Values from experiment

Researchers measured Cu (hard drawn) and found that its Young's modulus is 120 GPa. Researchers measured Pt (293 K) and found that its Young's modulus is 161.81 GPa.